When ThN (Fm-3m, NaCl-type, for Th-N, 298 K) is measured, the bond length is 2.579 Å.
When Ca1.83Si8.34Al3.66N16 (α'-sialon, average over seven N neighbours, for Ca-N) is measured, the bond length is 2.53 Å.